Experimental results

formula, source, unit cell
PbTaS2 (hexagonal), lab-measured, a = 3.3 Å
BaAl2Si3O10(H2O)4 (edingtonite), lab-measured, c = 6.52 Å
"FePSe3 (R3, FePSe3 type)", lab-measured, c = 19.81 Å
"Ca4Pb6(AsO4)6Cl2 (P63/m, apatite)", lab-measured, "a = 10.14 Å, c = 7.185 Å"
CoHf2 (Fe3W3 type), lab-measured, a = 12.067 Å
Cu3N (cubic), lab-measured, a = 3.807 Å
Al, lab-measured, a = 4.1 Å
"Mn (beta, cubic, 298 K)", lab-measured, a = 6.3 Å
LiB(OH)4(H2O)6 (P3), lab-measured, a = 6.555 Å
La3Co2Sn7 (La3Co2Sn7 type), lab-measured, "a = 4.59 Å, b = 27.6 Å, c = 4.6 Å"
"CaSi (orthorhombic, TaB type)", lab-measured, "a = 3.91 Å, b = 4.59 Å, c = 10.79 Å"
"Co64V15Si12Al9 (I4/mmm, powder, D0_22, 298 K)", lab-measured, "a = 3.783 Å, c = 6.389 Å"
"Ge2Te3 (P-3m1, hexagonal)", lab-measured, "a = 4.32 Å, c = 53 Å"
"Cd3Fe2Ge3O12 (Ia-3d, garnet)", lab-measured, a = 12.26 Å
Cr11Ge19 (Mn11Si19 type), lab-measured, "a = 5.79 Å, c = 51.87 Å"
CrSb2 (loellingite), lab-measured, a = 6.025 Å